LiAlFPO4 (at 589 nm, amblygonite, greatest principal value) | experimental | refractive index 1.61
LiInS2 (at 650 nm, as-grown, greatest principal value) | experimental | refractive index 2.2344
NH4H2PO4 (at 1152.28 nm, along c) | experimental | refractive index 1.4667
ZrO2 (monoclinic) | experimental | refractive index 2.22